CrI2 by measurement -> melting point 868 °C
AlCl3 (under pressure, sublimes at lower temperature) by measurement -> melting point 192.4 °C
HfN (cubic) by measurement -> melting point 3310 °C
Pt (freezing point) by measurement -> melting point 1769 °C